{"formula": "Ti (heat of atomization)", "source": "experimental", "cohesive energy [kcal/mol]": 112.5}
{"formula": "Li (latent heat of vaporization)", "source": "experimental", "cohesive energy [kcal/mol]": 36}
{"formula": "Mn (heat of sublimation to atoms at 25 C, 298 K)", "source": "experimental", "cohesive energy [kcal/mol]": 66.7}
{"formula": "LiBr", "source": "experimental", "cohesive energy [kcal/mol]": 148.7}
{"formula": "Ce (hcp, heat of sublimation)", "source": "experimental", "cohesive energy [kcal/mol]": 97}
{"formula": "Co (0 K)", "source": "experimental", "cohesive energy [kcal/mol]": 101.2}
{"formula": "CaF2 (Fm-3m, fluorite)", "source": "experimental", "cohesive energy [kcal/mol]": 370.6}
{"formula": "Ga (enthalpy of atomization at 298.15 K, 298 K)", "source": "experimental", "cohesive energy [kcal/mol]": 69}